Measured properties

In the laboratory, MnSi (P213, B20, elastic) shows a Debye temperature of 660 K.
In the laboratory, KO2 (from T^3 term of fit with added T^-2 term, translational modes only, above magnetic transitions, calorimetric, 14 to 20 K) shows a Debye temperature of 208 K.
In the laboratory, Li (from heat capacity at T near half the Debye temperature, calorimetric) shows a Debye temperature of 420 K.
In the laboratory, Zn (P63/mmc, hcp) shows a Debye temperature of 316 K.
According to lab measurements, LiCl (limit T to 0 K, calorimetric) has a Debye temperature of 422 K.
In the laboratory, Ti (hexagonal) shows a Debye temperature of 380 K.
According to lab measurements, C (graphite, low-temperature limit, calorimetric) has a Debye temperature of 413 K.
In the laboratory, KI (low-temperature limit, near 0 K, calorimetric) shows a Debye temperature of 132 K.
According to lab measurements, Hf (hcp (α), 298 K) has a Debye temperature of 213 K.
In the laboratory, AgBr (from heat capacity near T = half theta, calorimetric) shows a Debye temperature of 140 K.
According to lab measurements, Co (calorimetric) has a Debye temperature of 385 K.
In the laboratory, CsAl(SO4)2(H2O)12 (Hill average, from room-temperature elastic constants, elastic, 298 K) shows a Debye temperature of 315.2 K.
According to lab measurements, RbCl (Fm-3m, NaCl structure, from elastic constants, zero pressure, elastic) has a Debye temperature of 161.5 K.
According to lab measurements, Pb0.71Sn0.29Te (Fm-3m, NaCl structure, from room-temperature elastic constants, elastic) has a Debye temperature of 164.7 K.
According to lab measurements, La (α) has a Debye temperature of 151 K.
According to lab measurements, Si (from specific heat near T = half the Debye temperature, calorimetric) has a Debye temperature of 630 K.
In the laboratory, MoS2 (fit at T near theta/2, calorimetric) shows a Debye temperature of 290 K.
According to lab measurements, Au (calorimetric) has a Debye temperature of 169 K.
In the laboratory, LiF (at T about half the Debye temperature, calorimetric) shows a Debye temperature of 680 K.
In the laboratory, Re (low temperature limit) shows a Debye temperature of 430 K.
According to lab measurements, KF (calorimetric) has a Debye temperature of 340 K.
According to lab measurements, KBr (from specific heat between half and 1.5 times theta, calorimetric) has a Debye temperature of 180 K.
In the laboratory, Eu (Im-3m, bcc, low-temperature value) shows a Debye temperature of 107 K.
In the laboratory, Rh0.85Ru0.15 (from 1.4 to 4.2 K data, calorimetric) shows a Debye temperature of 427.5 K.